Measured properties

- W (300 K): heat capacity (measured) 24.3 J/(mol K)
- ReSi2 (298.15 K): heat capacity (measured) 65.27 J/(mol K)